Measured properties

Ba2FeMoO6 (polycrystal, cubic double perovskite, slight Fe/Mo disorder, annealed 1300 C) by measurement -> saturation moment per atom 0.36 μB
Co2TiAl (Fm-3m, L2_1) by measurement -> saturation moment per atom 0.175 μB
NiMnSb (half-Heusler, approximate value) by measurement -> saturation moment per atom 1.3 μB
Na0.5La0.5Fe12O19 (P63/mmc, M-type hexagonal ferrite (magnetoplumbite), 0 K) by measurement -> saturation moment per atom 0.672 μB
Ni1.96Co0.04Mn1.4In0.6 (at 5 T, martensitic state, 5 K) by measurement -> saturation moment per atom 0.35 μB
Co2FeGa (Heusler) by measurement -> saturation moment per atom 1.26 μB
Nd(Co0.89Fe0.11)9Si2 (I41/amd) by measurement -> saturation moment per atom 0.9975 μB
Fe80B20 (amorphous, melt-quenched ribbon, moment per Fe atom, 4.2 K) by measurement -> saturation moment per atom 1.59 μB
Y2Co17 (0 K) by measurement -> saturation moment per atom 1.46 μB
Gd2Fe14B (4.2 K) by measurement -> saturation moment per atom 1.05 μB
GdOs2 (P63/mmc, C14) by measurement -> saturation moment per atom 2.24 μB
GdCo11Ti (I4/mmm, ThMn12 type, 293 K) by measurement -> saturation moment per atom 0.715 μB